According to lab measurements, CaTiO3 (bulk crystalline, highest value) has a static permittivity of 186.
In the laboratory, Pb(Mg0.2633Nb0.5267Ti0.21)O3 shows a static permittivity of 961.
According to lab measurements, Ba0.5Sr0.5Nb2O6 (along c, 298 K) has a static permittivity of 402.
According to lab measurements, SrS (Fm-3m, rock salt) has a static permittivity of 9.4.
In the laboratory, Pr0.6Gd0.4TiNbO6 (ceramic, microwave) shows a static permittivity of 47.1.
According to lab measurements, BaCl2(H2O)2 (293 K) has a static permittivity of 9.4.
According to lab measurements, ZnS (polycrystal, CVD standard grade, mixed cubic and hexagonal, microwave) has a static permittivity of 8.35.
In the laboratory, ZnO (hexagonal) shows a static permittivity of 8.2.
According to lab measurements, SiC (4H, in the basal plane, 298 K) has a static permittivity of 9.76.
According to lab measurements, TiO2 (tetragonal, in the basal plane) has a static permittivity of 89.
In the laboratory, KGaGe3O8 (ceramic, at 12 GHz) shows a static permittivity of 6.2.
In the laboratory, CaMg(CO3)2 (dolomite, at 100 MHz, in the basal plane, 298 K) shows a static permittivity of 8.
In the laboratory, (K0.44Na0.52Li0.04)(Nb0.84Ta0.10Sb0.06)O3 (ceramic, perovskite, at 1 kHz) shows a static permittivity of 1865.
In the laboratory, CdSe (P63mc, wurtzite, averaged) shows a static permittivity of 9.4.
According to lab measurements, Si (at 220 GHz) has a static permittivity of 11.8.
In the laboratory, ZnS (clamped, at 10 kHz, along a, 77 K) shows a static permittivity of 8.08.
According to lab measurements, ZnO (P63mc, zincite, unclamped, along c) has a static permittivity of 11.26.
In the laboratory, BaTiO3 (ceramic, poled, along poling axis, unclamped) shows a static permittivity of 1700.
According to lab measurements, Mg0.95Co0.05TiO3 (film, at 10 GHz, maximum value, RF sputtered) has a static permittivity of 17.3.
In the laboratory, Si3N4 (ceramic, approximate) shows a static permittivity of 8.1.
According to lab measurements, Ca10(PO4)6(OH)2 (ceramic, hydroxyapatite, at 10 kHz, spark plasma sintered) has a static permittivity of 11.7.
In the laboratory, BeO (along c) shows a static permittivity of 7.65.
According to lab measurements, Bi0.4875Na0.4375K0.05Ba0.025TiO3 (ceramic, 298 K) has a static permittivity of 1506.
According to lab measurements, AlN (ceramic, at 1 MHz, 298 K) has a static permittivity of 9.